CuGaS2
Bandgap: 2.43 eV

Cs2Ag2SnS4
Bandgap: 2.72 eV